Measured properties

| formula | shear modulus [GPa], measured |
|---|---|
| BaSO4 (barite, isotropic aggregate value, 298 K) | 23 |
| Cu (polycrystal, hard-drawn) | 44 |